Reported measurements

| formula | melting point [°C], lab-measured |
|---|---|
| BaCuO2 (congruent, in oxygen) | 1047 |
| Sr10(PO4)6(OH)2 (apatite) | 1670 |
| NF3 (solid, triple point) | -206.79 |
| NiSi | 990 |
| P2S5 | 271 |
| MnO | 1842 |
| KSr2I5 (monoclinic, Eu-doped) | 471 |
| ScB12 | 2040 |
| NiO | 1960 |
| Cr(NO3)3(H2O)9 (monoclinic) | 60 |
| NbC | 3613 |
| FeB (Pnma, B27, congruent) | 1590 |
| K2Cr2O7 (P21/c, β) | 398 |
| Pd | 1556 |
| LiNH2 (tetragonal) | 374 |
| Mg2Al4Si5O18 (cordierite, incongruent, to mullite and melt) | 1460 |
| Ge | 942 |
| PtF6 | 61.3 |
| Pd0.473Cu0.527 (solidus temperature) | 1199 |
| TeCl4 | 225 |
| (BaCl2)3KCl | 656 |
| MoB4 (hexagonal) | 1800 |
| Mo5Si3 (I4/mcm, D8m) | 2160 |
| SiO2 (silica crucible material) | 1700 |